Experiment gives (Ti0.2Zr0.2Ce0.2Hf0.2Sn0.2)O2 (Fm-3m, ceramic, fluorite, sintered, equimolar cations) a thermal conductivity of 1.3 W/(m K).

Experiments find that Cu (film, electrodeposited) has a thermal conductivity of 286.5 W/(m K).

Experiment gives UN (775 K) a thermal conductivity of 18.6 W/(m K).

Experiments find that Au (commercially pure, 293 K) has a thermal conductivity of 316 W/(m K).

Experiment gives TiO2 (P42/mnm, rutile, along c, 50 K) a thermal conductivity of 66 W/(m K).

Experiments find that Al6Si2O13 (ceramic, mullite, 1673 K) has a thermal conductivity of 3.49 W/(m K).

Experiment gives Hg (rhombohedral, in the basal plane, 200 K) a thermal conductivity of 25.8 W/(m K).

Experiment gives Al2O3 (polycrystal, 98% dense, 1850 K) a thermal conductivity of 5.6 W/(m K).

Experiments find that YAl3(BO3)4 (R32, along c) has a thermal conductivity of 11.591 W/(m K).

Experiments find that Ni has a thermal conductivity of 89.6 W/(m K).

Experiments find that Cu2.5Mo6S8 (R-3, Chevrel phase, lattice part, 950 K) has a thermal conductivity of 1 W/(m K).

Experiment gives Al (573 K) a thermal conductivity of 234 W/(m K).

Experiments find that Si (polycrystal, 1273 K) has a thermal conductivity of 30 W/(m K).

Experiment gives C (diamond, 298 K) a thermal conductivity of 895 W/(m K).

Experiment gives Ca0.8Sr0.1Yb0.1MnO3 (polycrystal, 300 K) a thermal conductivity of 1.65 W/(m K).

Experiments find that Al2O3 (ceramic, typical value, package substrate ceramic) has a thermal conductivity of 20 W/(m K).

Experiment gives (ZrO2)0.89(Sc2O3)0.10(CeO2)0.01 (ceramic, approximate value, >98% dense) a thermal conductivity of 2 W/(m K).

Experiments find that TiO2 (polycrystal, listed density 4157 kg/m3, 800 K) has a thermal conductivity of 3.94 W/(m K).

Experiment gives KCr(SO4)2(H2O)12 (chrome alum, 298 K) a thermal conductivity of 1.88 W/(m K).

Experiments find that Sb has a thermal conductivity of 25 W/(m K).

Experiment gives Al (polycrystal, annealed, 99.99% purity, 293 K) a thermal conductivity of 243 W/(m K).

Experiment gives Nb (300 K) a thermal conductivity of 53.7 W/(m K).

Experiments find that Fe (1.25 inch bar, 288 K) has a thermal conductivity of 84.1 W/(m K).

Experiments find that Mg0.2Co0.2Ni0.2Cu0.2Zn0.2O (fcc lattice) has a thermal conductivity of 2.95 W/(m K).

Experiment gives H2O (ice, 263 K) a thermal conductivity of 2.23 W/(m K).

Experiments find that TiO2 (P42/mnm, rutile, along a, 422 K) has a thermal conductivity of 5.54 W/(m K).

Experiment gives NbBe12 (polycrystal, 1366 K) a thermal conductivity of 31.5 W/(m K).

Experiments find that CuInTe2 (I-42d, chalcopyrite, 300 K) has a thermal conductivity of 4.9 W/(m K).

Experiment gives MgSiN2 (ceramic, 600 K) a thermal conductivity of 15 W/(m K).

Experiment gives ZnGeAs2 (I-42d, chalcopyrite, 300 K) a thermal conductivity of 11 W/(m K).

Experiments find that Rb (solid at melting point, 312 K) has a thermal conductivity of 58.1 W/(m K).

Experiments find that Cu (293 K) has a thermal conductivity of 370 W/(m K).